Values from experiment

SrFCl by measurement -> pressure derivative of the bulk modulus 5
MgAl2O4 (Fd-3m, spinel, adiabatic) by measurement -> pressure derivative of the bulk modulus 4.9
Fe by measurement -> pressure derivative of the bulk modulus 6.1
BaTe by measurement -> pressure derivative of the bulk modulus 7.4